Experimental results

## KSCN
Experimental results
unit cell: a = 6.66 Å, b = 6.635 Å, c = 7.58 Å

## SrCO3 (strontianite (aragonite type))
Experimental results
unit cell: a = 5.093 Å

## Se (hexagonal)
Experimental results
unit cell: a = 4.36 Å, c = 4.96 Å

## GdFe11Ti (I4/mmm, ThMn12 type)
Experimental results
unit cell: a = 8.548 Å, c = 4.799 Å

## PtB (P63/mmc, anti-NiAs type, 298 K)
Experimental results
unit cell: a = 3.358 Å, c = 4.058 Å

## Fe2Al3(AlSi5O18) (indialite, beryl type)
Experimental results
unit cell: a = 9.86 Å, c = 9.285 Å

## Ni2Si (C23 (PbCl2 type))
Experimental results
unit cell: a = 7.03 Å, b = 4.99 Å, c = 3.72 Å

## PbSnS3 (orthorhombic)
Experimental results
unit cell: a = 8.74 Å

## AlPO4 (ALPO-11 (AEL))
Experimental results
unit cell: a = 8.4 Å, b = 18.5 Å, c = 13.5 Å

## RbPO3
Experimental results
unit cell: a = 12.12 Å, b = 4.23 Å, c = 6.48 Å

## MoNi3 (TiCu3 type, orthorhombic)
Experimental results
unit cell: a = 5.064 Å, b = 4.224 Å, c = 4.448 Å

## In12Sn5S23 (monoclinic)
Experimental results
unit cell: a = 28 Å, b = 3.85 Å, c = 15.58 Å

## AgFeS2 (I-42d, E1_1 type)
Experimental results
unit cell: a = 5.67 Å, c = 10.32 Å

## CaNa2Al4Si4O16 (lisetite)
Experimental results
unit cell: a = 8.26 Å, b = 17.086 Å, c = 9.654 Å

## Ti0.348Fe0.652 (P63/mmc, C14 (MgZn2 type), 298 K)
Experimental results
unit cell: a = 4.804 Å, c = 7.849 Å

## K3B3O6(H2O)4
Experimental results
unit cell: a = 7.81 Å, b = 8.8 Å, c = 13.71 Å